Experiments find that Tl (P63/mmc, A3 (hcp), shorter of two near-neighbour distances, for Tl-Tl, 298 K) has a bond length of 3.408 Å. Experiment gives TiFe2O4 (Fd-3m, spinel, tetrahedral site, for Fe-O) a bond length of 2.011 Å. Experiments find that Sm2(SO4)3(H2O)8 (to O(7), one of eight Sm-O, for Sm-O) has a bond length of 2.461 Å. Experiment gives NaInSi2O6 (mean Si-O distance in the silicate tetrahedra, for Si-O) a bond length of 1.633 Å.